Experimental results

formula & method & elastic constant C13 [GPa] \\
\hline
CaMoO4 (powellite, 298 K) & experiment & 47 \\
GaSe (P-6m2, ε) & experiment & 12.2 \\
GaN (P63mc, wurtzite, 300 K) & experiment & 114 \\
Mg (P63/mmc, hcp) & experiment & 21.8 \\